{"formula": "Fe (bcc (α), to hcp (ε), approximate, 298 K)", "source": "lab-measured", "transition pressure [GPa]": 15}
{"formula": "SbBr3 (II, to phase III, 323 K)", "source": "lab-measured", "transition pressure [GPa]": 0.66}
{"formula": "SrSe (Fm-3m, rock salt, to CsCl structure)", "source": "lab-measured", "transition pressure [GPa]": 14}
{"formula": "SnO2 (P42/mnm, rutile, to CaCl2 type)", "source": "lab-measured", "transition pressure [GPa]": 11.8}